{"formula": "PbMoO4 (I41/a, at 404.6 nm, in the basal plane)", "source": "measured", "refractive index": 2.7}
{"formula": "UO4(H2O)4 (at 589 nm, studtite, least principal value)", "source": "measured", "refractive index": 1.5}
{"formula": "KCl (at 23000 nm)", "source": "measured", "refractive index": 1.4}
{"formula": "KBr (wavelength not stated; infrared window material)", "source": "measured", "refractive index": 1.6}
{"formula": "CaF2 (at 1179 nm)", "source": "measured", "refractive index": 1.4}
{"formula": "SrF2 (Fm-3m)", "source": "measured", "refractive index": 1.4}
{"formula": "Sc2Si2O7 (C2/m, at 589 nm, thortveitite, least principal value)", "source": "measured", "refractive index": 1.8}
{"formula": "LiLuF4 (I41/a, at 632.8 nm, scheelite, along c, 300 K)", "source": "measured", "refractive index": 1.5}
{"formula": "NaBePO4 (P21/c, at 589 nm, beryllonite, least principal value)", "source": "measured", "refractive index": 1.6}
{"formula": "KCl (at 2357.3 nm)", "source": "measured", "refractive index": 1.5}
{"formula": "AlAs (at 3000 nm)", "source": "measured", "refractive index": 2.9}
{"formula": "H2O (P63/mmc, at 700 nm, ice Ih, 253 K)", "source": "measured", "refractive index": 1.3}
{"formula": "SrSO4 (at 589 nm, celestite, natural gem, Madagascar, least principal value)", "source": "measured", "refractive index": 1.6}
{"formula": "Cu(UO2)2(AsO4)2(H2O)8 (at 589 nm, metazeunerite, water content given as 5-8 H2O, in the basal plane)", "source": "measured", "refractive index": 1.6}
{"formula": "Mg(ClO4)2(H2O)6 (at 589 nm, least principal value)", "source": "measured", "refractive index": 1.5}
{"formula": "BaZnF4 (Cmc21, along polar a axis (A21am setting), middle principal value)", "source": "measured", "refractive index": 1.5}